Laboratory data

| compound | diffusion coefficient [cm²/s], experimental |
|---|---|
| Zr (α, for Fe, 891 K) | 5.4e-09 |
| U0.99773Co0.00227 (γ (bcc), self-diffusion of U in dilute U-Co solid solution, for U, 1095.55 K) | 6.53e-09 |
| Co0.74Fe2.26O4 (self-diffusion, depends on oxygen pressure, for Fe, 1403 K) | 2e-09 |
| Cr2N (polycrystal, chemical diffusion, for N, 1473 K) | 4.2e-08 |
| GaAs (Be-doped, p-type, 3e18 cm-3 holes as grown, for Ga, 1323 K) | 1.46e-15 |
| Ni (for H, 367 K) | 1.19e-08 |
| Ta (Im-3m, bcc, for H, 773 K) | 5.4e-05 |
| Fe0.82Si0.18 (Fe(Si) solid solution, for Fe, 1373 K) | 3e-08 |
| Cu2S (for Ag, 496 K) | 3.1e-06 |
| CdTe (preannealed with Cd, single component, Hg pressure 2 atm, for Hg, 673 K) | 1.89e-15 |
| Fe (0-3.4 at% W, for W, 1603 K) | 1e-08 |
| Ge (implanted layer, no mask, for P, 873 K) | 4e-14 |
| Cu0.983In0.017 (intrinsic diffusion coefficient, for Cu, 1089 K) | 4.95e-10 |
| La0.80Sr0.20CoO3 (tracer D*, 1 atm O2, for O, 1273 K) | 9.01e-08 |
| Pb (chemical diffusion, 0.26 at.% Mg, for Mg, 543 K) | 9.4e-10 |
| Fe0.97V0.03 (γ, chemical diffusion, for V, 1373 K) | 6.3e-12 |